Measured properties

- BaFe1.39Cr0.61As2 (I4/mmm, ThCr2Si2 type tetragonal, to collapsed tetragonal, 298 K): transition pressure (experimental) 20.3 GPa
- HfO2 (monoclinic, to first high-pressure orthorhombic phase): transition pressure (experimental) 5 GPa
- KN3: transition pressure (experimental) 15.5 GPa
- Sn (I4/mmm, bct (Sn-III), to bcc (Sn-IV)): transition pressure (experimental) 46.5 GPa
- K2Zn(SO4)2 (452 K): transition pressure (experimental) 0.1961 GPa
- Tm2O3 (Ia-3, C-type, to B-type monoclinic, on compression): transition pressure (experimental) 12 GPa
- PbHfO3 (tetragonal phase II, to orthorhombic phase III, approximate): transition pressure (experimental) 15 GPa
- NpBi (Fm-3m, NaCl type (B1), to body-centred tetragonal, approximate): transition pressure (experimental) 8.5 GPa
- SiO2 (α-quartz, to stishovite, under shock loading, approximate): transition pressure (experimental) 23 GPa
- Sn (to bco, 300 K): transition pressure (experimental) 32.5 GPa
- CuGaS2 (I-42d, chalcopyrite, to disordered NaCl, 300 K): transition pressure (experimental) 15 GPa
- NH4SCN (326 K): transition pressure (experimental) 0.09807 GPa
- YH3 (intermediate high-pressure phase, to fcc, 298 K): transition pressure (experimental) 24 GPa
- Tl (I, to phase II, midpoint of hysteresis): transition pressure (experimental) 3.67 GPa
- Si (I41/amd, beta-tin, to Imma, on pressure increase, 298 K): transition pressure (experimental) 13.2 GPa
- Cs (303 K): transition pressure (experimental) 2.1643 GPa
- SrH2 (PbCl2 type, to Ni2In type): transition pressure (experimental) 10 GPa
- RbF (Fm-3m, NaCl type, to CsCl type (coordination 6 to 8)): transition pressure (experimental) 3 GPa
- Fe2O3 (high-spin to low-spin transition): transition pressure (experimental) 60 GPa
- Cs2Au2Cl6 (I4/mmm, tetragonal, to cubic Pm3m, Au(II) single-valence state, He pressure medium): transition pressure (experimental) 12 GPa
- P (to ph phase, 300 K): transition pressure (experimental) 140 GPa
- CuAlS2 (I-42d, chalcopyrite, to disordered NaCl, 300 K): transition pressure (experimental) 15 GPa
- Ni24.25Co24.25Fe24.25Cr24.25Pd3 (fcc, to hcp, onset, sluggish): transition pressure (experimental) 20.9 GPa
- HgBr2 (I, to II, 473 K): transition pressure (experimental) 0.255 GPa
- La2O3 (P-3m1, A-type, to hexagonal superlattice, onset): transition pressure (experimental) 4 GPa
- Sn (α, to beta-Sn, approximate value): transition pressure (experimental) 1 GPa
- Tm (hR24, to mS4): transition pressure (experimental) 124 GPa
- HgTe (F-43m, zincblende, to cinnabar structure): transition pressure (experimental) 1.6 GPa
- FeCO3 (Pmm2, siderite II, isostructural high-spin to low-spin transition, seen in decompression, approximate, 298 K): transition pressure (experimental) 60 GPa
- Fe2SiO4 (olivine, to spinel, 1300 K): transition pressure (experimental) 4.9 GPa
- Mg0.8Fe0.2O (cubic, to rhombohedral structure): transition pressure (experimental) 35 GPa
- KHSO4 (II, to IV, 473 K): transition pressure (experimental) 0.1775 GPa